Values from experiment

formula & method & thermal conductivity [W/(m K)] \\
\hline
CaMn0.94Ru0.06O3 (330 K) & experiment & 5.4 \\
Bi2S3 (lattice part, approximate, 500 K) & experiment & 0.5 \\
Al2O3 (ceramic, 1273 K) & experiment & 7 \\
B4C (trigonal) & experiment & 29 \\
Ag (approximate value, bulk solid) & experiment & 420 \\
Fe (pure iron, 293 K) & experiment & 73.3 \\
Na & experiment & 128 \\
Mg2SiO4 (forsterite, along b, 300 K) & experiment & 3.38 \\
Ba8Au16P30 (orthorhombic superstructure of type-I clathrate, lattice part, approximate, 100 K) & experiment & 0.4 \\
Al2Si4O10(OH)2 (pyrophyllite, parallel to cleavage plane, average, in the basal plane) & experiment & 6.17 \\
Si3N4 (ceramic, hot-pressed with 1 wt% magnesia, 298 K) & experiment & 32 \\
Cu0.706Zn0.294 (293 K) & experiment & 120 \\
U & experiment & 26 \\
CaCO3 (R-3c, calcite, in the basal plane, 303 K) & experiment & 4.18 \\
PuO2 (1500 K) & experiment & 2.33 \\
ZrN0.92 (1273 K) & experiment & 27.2 \\
Sc (77 K) & experiment & 14 \\
BiCuSeO (P4/nmm, ZrCuSiAs type, undoped, approximate, 923 K) & experiment & 0.4 \\
CaCO3 (R-3c, calcite, along a) & experiment & 4.2 \\
Si3N4 (ceramic, hot-pressed, 298 K) & experiment & 29 \\
SiO2 (amorphous, fused silica, 293 K) & experiment & 1.36 \\
Cu0.7Zn0.3 (brass, Cu 70% Zn 30%, 173.2 K) & experiment & 89 \\
CaB6 (Pm-3m, CaB6 type) & experiment & 33.9 \\
Gd2Zr2O7 (Fd-3m, ceramic, pyrochlore, 973 K) & experiment & 1.6 \\
NbC (Fm-3m, NaCl type) & experiment & 11.25 \\
Lu (hcp, 298 K) & experiment & 16.4 \\
Nb (99.90% purity, 473 K) & experiment & 56.5 \\
Bi0.975Cu0.975SeO (total, Bi/Cu dual vacancies, 750 K) & experiment & 0.37 \\
GaAs & experiment & 52.3 \\
Mo (373 K) & experiment & 132 \\
TiO2 (P42/mnm, rutile) & experiment & 5.1 \\
KH2PO4 (in the basal plane, 428 K) & experiment & 1.76 \\